- MoAs2 (NbAs2 type, monoclinic): unit cell (lab-measured) a = 9.071 Å, b = 3.299 Å, c = 7.719 Å
- CuAlO2 (R-3m, delafossite): unit cell (lab-measured) a = 2.858 Å, c = 16.958 Å
- CoSeO3(H2O)2 (cobaltomenite): unit cell (lab-measured) a = 7.58 Å, b = 8.73 Å
- CeTe3 (NdTe3 type): unit cell (lab-measured) a = 4.38 Å
- TiAl3 (Pm-3m, metastable L1_2, AuCu3 type, made by mechanical alloying): unit cell (lab-measured) a = 4.001 Å
- Ni5P4 (Ni5P4 type): unit cell (lab-measured) c = 11.016 Å
- Dy2Co7H2.6: unit cell (lab-measured) a = 4.984 Å, c = 38.699 Å
- FeS (P63/mmc, δ, NiAs type): unit cell (lab-measured) a = 3.533 Å, c = 5.797 Å
- KTiOAsO4: unit cell (lab-measured) b = 6.558 Å
- Pd3In (L1_0): unit cell (lab-measured) a = 4.073 Å, c = 3.792 Å
- BaI2(H2O)6: unit cell (lab-measured) a = 8.92 Å, c = 4.61 Å
- UO (Fm-3m, rock salt, sample also contained U): unit cell (lab-measured) a = 4.91 Å
- Ti5Sn3 (P63/mcm, Mn5Si3 type): unit cell (lab-measured) a = 8.049 Å
- W (Im-3m, bcc (A2)): unit cell (lab-measured) a = 3.157 Å
- CaZn2(PO4)2(H2O)2 (scholzite): unit cell (lab-measured) a = 17.14 Å, b = 22.19 Å, c = 6.61 Å
- Nd0.6Sr0.4Co0.9Mn0.1O3 (powder, orthorhombic GdFeO3-type perovskite, oxygen content 3-delta): unit cell (lab-measured) a = 5.363 Å, b = 5.413 Å, c = 7.587 Å